Band gap
- La3InO: 0 eV
- calcium tin oxide (CaSnO3): 4.4 eV
- BaZn(SeO3)2: 3.8 eV
- Mg0.27Zn0.73O: 3.92 eV